Measured properties

Experiment gives U0.5Th0.5O2.25 (temperature-dependent moment, no linear susceptibility region, for U, 298 K) an effective paramagnetic moment of 1.46 μB.
Experiment gives Fe(OH)2 (for Fe, 301.4 K) an effective paramagnetic moment of 5.22 μB.